Values from experiment

| formula | density [g/cm³], experimental |
|---|---|
| Sm (one allotrope, not named, 293 K) | 7.54 |
| RhAsS (pyrite type, 298 K) | 7.22 |
| GaTe (layered, solid at the melting point, 1097 K) | 5.32 |
| Ca(ClO3)2(H2O)2 (monoclinic) | 2.711 |